La₅Ge₃ has a band gap of 0 eV. It is a metal. For LaAlO₃, E_g = 5.6 eV.